Band-gap energy
- K3Rb3Zn4Sn3Se13: 2.6 eV
- rubidium chloride: 8.29 eV